Values from experiment

## Ag3Sb (at 546 nm, dyscrasite, orthorhombic, R1, minimum reflectance polarisation, in air)
Measured results
reflectance: 60.1 %

## Co (at 12030 nm)
Measured results
reflectance: 96.6 %

## Mg (visible light)
Measured results
reflectance: 93 %

## Pb5Sb4S11 (P21/c, at 580 nm, boulangerite, R1, polarised)
Measured results
reflectance: 37.4 %

## CdS (greenockite, in air, visible light, rounded)
Measured results
reflectance: 20 %

## SiC ((0001) face, at 589.3 nm, in the basal plane)
Measured results
reflectance: 20.2 %

## Gd (at 600 nm, smooth surface, 298 K)
Measured results
reflectance: 60 %

## TlCl (at 23000 nm, residual-ray band)
Measured results
reflectance: 13.9 %